## Pt ((100) face, for CO, 298 K)
Measured results
heat of adsorption: 32 kcal/mol

## Pd ((111) face, binding energy relative to free H atoms, flat surface, for H)
Measured results
heat of adsorption: 63 kcal/mol

## W ((110) face, initial heat, low coverage, for N2)
Measured results
heat of adsorption: 78 kcal/mol

## Fe ((110) face, initial heat, low coverage, for N2)
Measured results
heat of adsorption: 49 kcal/mol

## C (powder, graphite, graphitized thermal carbon black, for toluene, 373 K)
Measured results
heat of adsorption: 11.6 kcal/mol

## MnCl2 (zero surface coverage, for 4-chloro-1-butene, 343 to 368 K)
Measured results
heat of adsorption: 13.8 kcal/mol

## Cr2O3 (powder, outgassed at 400 C, small gas charges, for O2, 90 K)
Measured results
heat of adsorption: 27 kcal/mol

## Ta (film, zero coverage, evaporated film, for H2)
Measured results
heat of adsorption: 45 kcal/mol

## Cu (polycrystal, bond energy relative to gaseous O atom, for O)
Measured results
heat of adsorption: 103 kcal/mol

## Pt ((111) face, for NO)
Measured results
heat of adsorption: 27 kcal/mol

## Fe (film, initial heat, evaporated film, for H2)
Measured results
heat of adsorption: 32 kcal/mol

## Fe (zero-coverage limit, film or filament, for N2, 298 K)
Measured results
heat of adsorption: 40 kcal/mol

## Cu2O (initial heat, reduced surface, for O2, 298 K)
Measured results
heat of adsorption: 55 kcal/mol

## C (graphite, graphitized carbon black, isosteric, zero-coverage limit, for (CH3)2O, 341 to 462 K)
Measured results
heat of adsorption: 5.5 kcal/mol

## Ta (initial heat, for CO)
Measured results
heat of adsorption: 110 kcal/mol

## W (zero-coverage limit, film or filament, for N2, 298 K)
Measured results
heat of adsorption: 95 kcal/mol

## Pt ((100) face, initial heat at zero coverage, for CO)
Measured results
heat of adsorption: 31.9 kcal/mol